Measured properties

Researchers measured MnFe0.95P0.55Si0.45 (thermal hysteresis 25 K) and found that its Curie temperature is 288 K.
When Lu3Fe5O12 is measured, the Curie temperature is 549 K.
Researchers measured Sr2FeMoO6 (double perovskite) and found that its Curie temperature is 436 K.
Researchers measured Gd5Si4 (orthorhombic) and found that its Curie temperature is 336 K.
When Pt3Mn (polycrystal, atomically ordered) is measured, the Curie temperature is 400 K.
Researchers measured Li0.5Fe2.07Ga0.43O4 and found that its Curie temperature is 705 K.
Researchers measured MgFe2O4 (ferrimagnetic, quenched) and found that its Curie temperature is 612 K.
Researchers measured Ho (first-order antiferromagnetic to ferromagnetic transition on cooling) and found that its Curie temperature is 19.5 K.
When MnAs0.7Sb0.3 (P63/mmc, NiAs type) is measured, the Curie temperature is 227 K.
Researchers measured GdCo2 and found that its Curie temperature is 393 K.
When Fe3GeTe2 (bulk, approximate) is measured, the Curie temperature is 200 K.
When Ni41Co9Mn32Ga18 (austenite) is measured, the Curie temperature is 456 K.